{"formula": "CdS (deep acceptor, Cd site, within triple centre, identification tentative, for Cu)", "source": "experimental", "defect level above the valence band [eV]": 0.68}
{"formula": "GaAs (F-43m, zincblende, acceptor, As site, for Si)", "source": "experimental", "defect level above the valence band [eV]": 0.035}
{"formula": "GaAs (acceptor, deep, one of two levels, for Cu)", "source": "experimental", "defect level above the valence band [eV]": 0.47}
{"formula": "SiC (acceptor, second of two levels, thermal activation energy at low concentration, for Be)", "source": "experimental", "defect level above the valence band [eV]": 0.62}